Values from experiment

When Gd3Ga5O12 (Nd-doped, 298 K) is measured, the thermal conductivity is 6.4 W/(m K).
When BN (ceramic, hot-pressed, perpendicular to pressing direction, 1173 K) is measured, the thermal conductivity is 26 W/(m K).
Researchers measured NbSi2 (293 K) and found that its thermal conductivity is 17 W/(m K).
Researchers measured PbTe (1.8e+18 carriers per cm³, n-type, ZrCl4-doped ingot, 298 K) and found that its thermal conductivity is 2.2 W/(m K).
Researchers measured SiC (ceramic, hot isostatically pressed, 1273 K) and found that its thermal conductivity is 50 W/(m K).
When Y3Al5O12 (ceramic) is measured, the thermal conductivity is 12 W/(m K).
When Ag (highest-purity specimen, 600 K) is measured, the thermal conductivity is 405 W/(m K).
Researchers measured C (Fd-3m, diamond, 200 K) and found that its thermal conductivity is 4000 W/(m K).
Researchers measured LiMgPO4 (ceramic, sintered at 950 °C) and found that its thermal conductivity is 7.1 W/(m K).
Researchers measured H2O (ice, 253.15 K) and found that its thermal conductivity is 2.4 W/(m K).
When Lu (hexagonal, 298 K) is measured, the thermal conductivity is 16 W/(m K).
Researchers measured Al6Si2O13 (mullite, 0% porosity, 1073 K) and found that its thermal conductivity is 4 W/(m K).
Researchers measured Li (300 K) and found that its thermal conductivity is 85 W/(m K).
When V (600 K) is measured, the thermal conductivity is 36 W/(m K).
Researchers measured Al2O3 (ceramic, 99.5% alumina, 3.89 g/cm3, 673 K) and found that its thermal conductivity is 12 W/(m K).
Researchers measured Ag (>99.98% pure, 273 K) and found that its thermal conductivity is 419 W/(m K).
Researchers measured Cu (residual resistivity ratio 100, 70 K) and found that its thermal conductivity is 604 W/(m K).
When SnS (Pnma, lattice part, Li-doped p-type, along c, 298 K) is measured, the thermal conductivity is 2 W/(m K).
Researchers measured BeO (ceramic, 97% dense, 298 K) and found that its thermal conductivity is 286 W/(m K).
When CdGeAs2 (298 K) is measured, the thermal conductivity is 4.9 W/(m K).
When Ho (total, at twice the Debye temperature) is measured, the thermal conductivity is 13 W/(m K).
When SiC (4H, semi-insulating, along c, 300 K) is measured, the thermal conductivity is 345 W/(m K).
When Au (room temperature or 0-100 C mean) is measured, the thermal conductivity is 293 W/(m K).
Researchers measured In (average over an unstated temperature range, not a room-temperature value) and found that its thermal conductivity is 103 W/(m K).